Reported measurements

composition & method & unit cell \\
\hline
ZrMn2 & experiment & c = 8.28 Å \\
H2O (ice XI) & experiment & a = 4.46 Å, b = 7.86 Å, c = 7.29 Å \\
NaI & experiment & a = 6.46 Å \\
Mo0.11Pd0.89 (Pd-based solid solution, composition approximate) & experiment & a = 3.88 Å \\
Ir3Si4 (powder, Rh3Si4 type) & experiment & a = 18.87 Å \\
Ba(Ca0.5Os0.5)O3 (Fm-3m, (NH4)3FeF6 type) & experiment & a = 8.36 Å \\
LiCoPO4 (olivine) & experiment & a = 10.2 Å, b = 5.92 Å, c = 4.7 Å \\
BaIn0.5Nb0.5O3 (perovskite, cubic or pseudocubic cell) & experiment & a = 4.15 Å \\
Co2(OH)3Br (II, setting with c as layer stacking axis) & experiment & a = 5.79 Å, c = 5.9 Å \\
Ca6(Al(OH)6)2(SO4)3(H2O)26 (ettringite, natural mineral) & experiment & a = 11.23 Å, c = 21.44 Å \\
SrCuO2 (film, tetragonal, epitaxial on SrTiO3(001), grown at 700 °C) & experiment & c = 3.47 Å \\
PdP2 (PdP2 type, 298 K) & experiment & b = 5.86 Å \\
Ag0.5Y3GeS7 (hexagonal) & experiment & a = 9.81 Å, c = 5.81 Å \\
K0.6Rb0.4Cl (powder) & experiment & a = 6.4 Å \\
(AsS3)8(Cu0.12Zn0.12Hg0.76)12Tl0.96 (I-43m, galkhaite) & experiment & a = 10.38 Å \\
Yb5Si3 (P63/mcm, Mn5Si3 type) & experiment & a = 8.23 Å, c = 6.19 Å \\
Zn1.5MnSn0.5O4 (I41/amd, hausmannite type, tetragonal, body-centred tetragonal cell) & experiment & a = 5.94 Å, c = 8.86 Å \\
Pb2Rh3S2 (R-3m, rhodplumsite) & experiment & a = 5.73 Å \\
PbN2S2(NH3) (monoclinic) & experiment & c = 6.13 Å \\
MnP (MnP type, orthorhombic, axes labelled to correspond to NiAs-type a and c, 298 K) & experiment & a = 3.17 Å, c = 5.26 Å \\
ZrSi (FeB type (B27)) & experiment & a = 6.98 Å, b = 3.79 Å, c = 5.3 Å \\
Th7Fe3 (hP20, Fe3Th7 type) & experiment & a = 9.85 Å, c = 6.15 Å \\
Ce (Fm-3m, fcc (α), 77 K) & experiment & a = 4.85 Å \\
H (P63/mmc, hcp, solid hydrogen below -259.34 C) & experiment & a = 3.78 Å, c = 6.16 Å \\
TiH2 & experiment & a = 4.43 Å \\
(NH4)3ZrF7 (face-centered cubic) & experiment & a = 9.37 Å \\
Na6FeS4 (P63mc) & experiment & a = 8.95 Å, c = 6.91 Å \\
Bi2Sr2Ca2Cu3O10 (I4/mmm, BSCCO-2223) & experiment & a = 3.81 Å, c = 37 Å \\
Bi1.6Cr0.16Ti2O6.64 (Fd-3m, powder, pyrochlore) & experiment & a = 10.35 Å \\
GaSe (hexagonal) & experiment & c = 16.02 Å \\
Nd4Mg80Ni8 (I41/amd, Mg20NdNi2 type) & experiment & a = 11.27 Å, c = 15.92 Å \\
Dy (P63/mmc, hcp, 298 K) & experiment & a = 3.58 Å, c = 5.66 Å \\